formula	monoclinic angle β (lab-measured) [°]
FeO(OH) (powder, akaganeite, chloride-containing, crystallite size 35 nm)	90.086
Pd9Te4 (telluropalladinite)	91.94
Na0.396K0.005Mg0.537Ca0.550Fe0.072Cr0.022Ti0.007Mn0.001Al0.433Si1.971O6 (omphacite, hydrous, ~710 ppm water, 298 K)	106.76
Li13Ba8GaSb12 (monoclinic)	126.73
Cs2Sn3Se7 (monoclinic)	111.92
Rb4Cu5Cl9	106.59
LiCoBO3 (monoclinic)	91.36
K2Mg(CO3)2(H2O)4 (baylissite)	114.5
Hg4GeS6 (low-temperature monoclinic)	109.48
MgP4 (powder, CdP4 type, monoclinic)	81
K2Mn(SO4)2(H2O)4 (leonite type)	95
Na2WTe4O12	104.33